Experimental results

PrSi2 was studied experimentally, and its density equals 5.6 g/cm³.
Fe2O3 (R-3c, hematite (α, corundum)) was studied experimentally, and its density equals 5.3 g/cm³.
Ca3ZrSi2O9 (P21/c, baghdadite, from X-ray cell) was studied experimentally, and its density equals 3.5 g/cm³.
Be (bulk form) was studied experimentally, and its density equals 1.8 g/cm³.